formula & method & hardness [GPa] \\
\hline
InAs ((111) face) & experiment & 2.6 \\
Nb2O5 (film, dual ion beam sputtered) & experiment & 6 \\